Measured properties

Mg2Sn (Fm-3m, antifluorite) | lab-measured | density 3.57 g/cm³
Ag2S (argentite, II, cubic, X-ray density, 462 K) | lab-measured | density 7.125 g/cm³
Mg(OH)2 (P-3m1, brucite) | lab-measured | density 2.38 g/cm³
Ba3Co2Fe24O41 (P63/mmc, Z-type hexaferrite) | lab-measured | density 5.35 g/cm³